Experimental results

composition & method & linear thermal expansion coefficient [10⁻⁶/K] \\
\hline
NdBa0.5Sr0.5Co2O5.3 (P4/mmm, ceramic, tetragonal double perovskite, mean, in air, 308 to 1173 K) & experiment & 24.28 \\
Mg2SiO4 (ceramic, forsterite, typical insulator ceramic) & experiment & 10.6 \\
Au (mean coefficient, 273 to 373 K) & experiment & 14.2 \\
CaF2 (270 K) & experiment & 18.2 \\
BaY2F8 (along b, 100 K) & experiment & 9.5 \\
LaNbO4 (C2/c, monoclinic fergusonite-type, average below the monoclinic-tetragonal transition) & experiment & 17.3 \\
Al2O3 (ceramic, 99.5% alumina, commercial grade, 298 to 1273 K) & experiment & 8.1 \\
ThO2 (273 to 1473 K) & experiment & 9.35 \\